Laboratory data

Researchers measured B4C (fibre) and found that its density is 2.5 g/cm³. Researchers measured Sr(Ga0.5Nb0.5)O3 (perovskite-type) and found that its density is 5.861 g/cm³. When ZnAl2S4 (Fd-3m, spinel) is measured, the density is 3.306 g/cm³. When NaFe3(PO4)2(OH)4(H2O)2 (cyrilovite, calculated from unit cell) is measured, the density is 3.09 g/cm³.